Experimental results

## Al (polycrystal, 293 K)
Lab-measured results
shear modulus: 26 GPa

## Fe (288 K)
Lab-measured results
shear modulus: 82.6 GPa

## Ag (resolved on {111}<11-2>, 1/(4 S1313) from elastic compliances, along [11-2], 298 K)
Lab-measured results
shear modulus: 19.7 GPa

## Zn (polycrystal)
Lab-measured results
shear modulus: 36.285 GPa

## Pb (Voigt-Reuss-Hill average, 298 K)
Lab-measured results
shear modulus: 9 GPa

## ZrN (Fm-3m, rock salt, average shear modulus)
Lab-measured results
shear modulus: 153 GPa

## Dy
Lab-measured results
shear modulus: 24.7 GPa

## Ge (sqrt(C44(C11-C12)/2) from single-crystal constants, 300 K)
Lab-measured results
shear modulus: 52 GPa

## SiO2 (amorphous, silica glass)
Lab-measured results
shear modulus: 30 GPa

## SiO2 (P3221, α-quartz, isotropic average)
Lab-measured results
shear modulus: 44 GPa

## NiO (trigonal, Hill average from single-crystal constants, 296 K)
Lab-measured results
shear modulus: 90.5 GPa

## Nb (Im-3m, polycrystal, bcc, commercial purity, 298 K)
Lab-measured results
shear modulus: 37.5 GPa

## NaCl (polycrystal, 98% dense)
Lab-measured results
shear modulus: 14.7 GPa

## Au (typical value)
Lab-measured results
shear modulus: 28 GPa

## CaAl2Si2O8 (anorthite, isotropic aggregate value, 298 K)
Lab-measured results
shear modulus: 39.9 GPa

## Ni (polycrystal, averaged literature data, extrapolated to 0 K with empirical linear temperature law, 0 K)
Lab-measured results
shear modulus: 84.34 GPa